By experiment, one obtains for ErPdTl (P-62m, Fe2P type) a unit cell of a = 7.722 Å, c = 3.702 Å. By experiment, one obtains for HgTe (cubic, 300 K) a unit cell of a = 6.457 Å. By experiment, one obtains for AuSn2 (orthorhombic) a unit cell of a = 6.909 Å, b = 7.037 Å, c = 11.789 Å. Measurements on Mn (P4132, A13, 293 K) yield a unit cell of a = 6.3 Å.